| formula | formation enthalpy [kcal/mol], measured |
|---|---|
| Mo5Si3 (T1 tetragonal) | -67 |
| NaBr (Fm-3m, NaCl type, 298 K) | -86.3 |
| CuI (298 K) | -16.4 |
| Mn2O3 (298 K) | -220.7 |
| MnCl2(H2O)1 (298 K) | -188.8 |
| InAs (298 K) | -13.9 |
| KCN | -28.5 |
| PBr5 (298 K) | -64.5 |
| Ag2O (cuprite, 298 K) | -7.31 |
| PbSiO3 (298 K) | -273.7 |
| CaSO4(H2O)2 (selenite, 298 K) | -483.42 |
| FeSe (precipitated, 298 K) | -13.9 |